Experimental results

## CaAl2Si2O8 (anorthite, 298 K)
Experimental results
elastic constant C22: 205 GPa

## NaMgF3 (perovskite, 298 K)
Experimental results
elastic constant C22: 147 GPa

## SrSO4 (celestite, 298 K)
Experimental results
elastic constant C22: 106.1 GPa

## Mn2SiO4 (400 K)
Experimental results
elastic constant C22: 162.7 GPa

## Al2BeO4 (chrysoberyl, 298 K)
Experimental results
elastic constant C22: 438.7 GPa

## Mg2SiO4 (wadsleyite, adiabatic, 298 K)
Experimental results
elastic constant C22: 383 GPa

## Bi2ZnB2O7 (orthorhombic, 298 K)
Experimental results
elastic constant C22: 131 GPa

## U (alpha, 293 K)
Experimental results
elastic constant C22: 199.83 GPa